Measured properties

When Ba2NaNb5O15 (at 632.8 nm, orthorhombic, greatest principal value, 298 K) is measured, the refractive index is 2.3. When Cu (at 589.3 nm, bulk metal) is measured, the refractive index is 0.62.